According to lab measurements, LiNbO3 (R3c, congruent composition) has a piezoelectric coefficient d22 of 20.95 pC/N.

In the laboratory, LiNa3(CrO4)2(H2O)6 (magnitude, sign undetermined) shows a piezoelectric coefficient d22 of 2.9 pC/N.